Values from experiment

[measured] Ni (film, at 400 nm, freshly evaporated mirror coating, 293 K): reflectance = 57 %
[measured] Ag (at 605 nm, 298 K): reflectance = 94 %
[measured] Bi (at 600 nm, polished surface, 293 K): reflectance = 63.5 %
[measured] Rh (film, at 2000 nm): reflectance = 90.5 %
[measured] PbCu4FeBiS6 (at 657 nm, miharaite, R1 of anisotropic section): reflectance = 32.1 %
[measured] TlI (at 33000 nm, residual-ray band): reflectance = 16.7 %
[measured] Ag3AuSe2 (at 640 nm, fischesserite, Rmax, average of two): reflectance = 25 %
[measured] Ru (at 10000 nm, electropolished): reflectance = 96.1 %
[measured] Pt (at 9000 nm): reflectance = 95.4 %
[measured] Fe (Im-3m, at 700 nm, bcc, native iron mineral, polished section): reflectance = 61.8 %
[measured] Au (at 1000 nm, native gold, mean of measurements, polished): reflectance = 90.4 %
[measured] MgAl2O4 (Fd-3m, at 470 nm, spinel): reflectance = 6.9 %
[measured] Al (at 1100 nm, polished reflector surface, directional-hemispherical, 5-10 deg incidence): reflectance = 83 %
[measured] Ag2Se (P212121, at 400 nm, naumannite, R1, minimum for anisotropic section): reflectance = 36.3 %
[measured] Co (at 700 nm): reflectance = 71 %
[measured] NiSb (P63/mmc, at 640 nm, breithauptite, R2 of anisotropic section): reflectance = 59.3 %